{"formula": "HoH3 (for Ho)", "source": "measured", "effective paramagnetic moment [μB]": 10.1}
{"formula": "Rh0.6Ni1.4MnSn (Fm-3m, L2_1 Heusler, for Mn)", "source": "measured", "effective paramagnetic moment [μB]": 4.94}
{"formula": "HoN (Fm-3m, NaCl type, for Ho)", "source": "measured", "effective paramagnetic moment [μB]": 10.6}
{"formula": "Co(NH4)2(SO4)2(H2O)6 (Tutton salt, for Co, along principal axis 2, 84.7 K)", "source": "measured", "effective paramagnetic moment [μB]": 3.61}